formula	work function (experimental) [eV]
GaN ((000-1) face, n-type, N-polarity, cleaned surface)	3.3
Ca	2.9
Nd2O3 (thermionic)	2.3
Mo	4.21